When Au (at 10000 nm) is measured, the extinction coefficient is 72.

Researchers measured TaSi2 (P6222, at 1549.8 nm, C40, along c) and found that its extinction coefficient is 2.704.

Researchers measured Ti (film, at 633 nm, sputtered 300 nm film) and found that its extinction coefficient is 3.28.

Researchers measured InSb (at 9500 nm) and found that its extinction coefficient is 0.0019.

Researchers measured InP (at 365 nm) and found that its extinction coefficient is 1.95.

When MoSi2 (I4/mmm, at 281.8 nm, C11b, in the basal plane) is measured, the extinction coefficient is 3.369.

Researchers measured Ag (film, at 220 nm, evaporated) and found that its extinction coefficient is 1.29.

Researchers measured Au ((110) face, at 124 nm, electropolished) and found that its extinction coefficient is 0.8.

When PbTe (at 1240 nm) is measured, the extinction coefficient is 2.2.

When GaAs (at 325 nm) is measured, the extinction coefficient is 2.

Researchers measured InAs (at 282 nm, 300 K) and found that its extinction coefficient is 2.735.

Researchers measured InP (at 400 nm) and found that its extinction coefficient is 1.735.

Researchers measured Ti (film, about 630 nm implied by the tabulated k and absorptivity) and found that its extinction coefficient is 3.28.

Researchers measured Pt (film, at 700 nm) and found that its extinction coefficient is 3.95.

When Al2O3 (at 74 nm) is measured, the extinction coefficient is 0.86.

When Ge (at 190 nm, bulk sample) is measured, the extinction coefficient is 2.